{"formula": "Ag (approximate value)", "source": "lab-measured", "stacking-fault energy [J/m²]": 0.02}
{"formula": "Si", "source": "lab-measured", "stacking-fault energy [J/m²]": 0.069}
{"formula": "Si (Fd-3m, diamond cubic)", "source": "lab-measured", "stacking-fault energy [J/m²]": 0.058}
{"formula": "Ni (fcc, intrinsic)", "source": "lab-measured", "stacking-fault energy [J/m²]": 0.12}